compound, source, density [g/cm³]
"Na2CaMg5Si8O22F2 (C2/m, fluor-richterite, 298 K)", lab-measured, 3.033
Na3AlF6 (cryolite), lab-measured, 2.965
Al2O3 (293 K), lab-measured, 3.94
"Al2O3 (corundum, theoretical, from X-ray diffraction, 298 K)", lab-measured, 3.988